Measured properties

- HoAl: saturation moment per atom (lab-measured) 3.1 μB
- CrO2 (0 K): saturation moment per atom (lab-measured) 0.667 μB
- Y2.90Fe4.70Si0.40O12 (Ia-3d, garnet, extrapolated to infinite field and 0 K, 0 K): saturation moment per atom (lab-measured) 0.158 μB
- Nd3Co13B2: saturation moment per atom (lab-measured) 1.16 μB
- Co0.894Cr0.106: saturation moment per atom (lab-measured) 1.07 μB
- La2Co14B (4.2 K): saturation moment per atom (lab-measured) 1.16 μB
- Y3Fe5O11F (Ia-3d, garnet): saturation moment per atom (lab-measured) 0.185 μB
- NiPtF6 (R-3, LiSbF6 type, 4.2 K): saturation moment per atom (lab-measured) 0.136 μB
- Co0.6Zn0.4Fe2O4 (extrapolated to 0 K and infinite field, 0 K): saturation moment per atom (lab-measured) 0.861 μB
- ErFe4B (in 1.8 T, 4.2 K): saturation moment per atom (lab-measured) 0.347 μB
- NiFeAlO4 (Fd-3m, spinel, quenched from 1623 K, 0 K): saturation moment per atom (lab-measured) 0.06 μB
- GdFe10Mo2 (I4/mmm, ThMn12 type, 293 K): saturation moment per atom (lab-measured) 0.542 μB
- MnV2O4 (spinel): saturation moment per atom (lab-measured) 0.293 μB
- Dy (P63/mmc, hcp, 0 K): saturation moment per atom (lab-measured) 10.2 μB
- CoMnP (approximate): saturation moment per atom (lab-measured) 1 μB
- La2Fe14B (at 9 T, 5 K): saturation moment per atom (lab-measured) 1.82 μB
- Gd2Co17 (R-3m, Th2Zn17 type, 4.2 K): saturation moment per atom (lab-measured) 0.721 μB
- Fe (bcc): saturation moment per atom (lab-measured) 2.22 μB
- ErMn2 (P63/mmc, hexagonal Laves C14, extrapolated value): saturation moment per atom (lab-measured) 2.62 μB
- Fe3O4 (magnetite): saturation moment per atom (lab-measured) 0.586 μB
- Eu3Fe5O12 (Ia-3d, garnet, 0 K): saturation moment per atom (lab-measured) 0.138 μB
- Tm (field-induced ferromagnetic state above 28 kOe, along c): saturation moment per atom (lab-measured) 7.14 μB
- Li0.5Fe2Ga0.5O4 (quenched from 900 °C, 78 K): saturation moment per atom (lab-measured) 0.4 μB
- Mn2SnO4 (Fd-3m, inverse spinel, low temperature, canted spins): saturation moment per atom (lab-measured) 0.0529 μB